NiMn (polycrystal, ordered tetragonal) | measured | magnetic order antiferromagnetic
NiMnSb (C1b) | measured | magnetic order ferromagnetic
PuRh3 (Pm-3m, polycrystal, AuCu3 type) | measured | magnetic order antiferromagnetic
PrFeO3 (Pnma, with weak ferromagnetic moment) | measured | magnetic order antiferromagnetic
LaMnO3.1 (Pnma, orthorhombic) | measured | magnetic order ferromagnetic
EuSe (below 1.8 K, low field) | measured | magnetic order antiferromagnetic
PbFe0.5Nb0.5O3 | measured | magnetic order antiferromagnetic
Nd2Mo2O7 (Fd-3m, pyrochlore) | measured | magnetic order ferromagnetic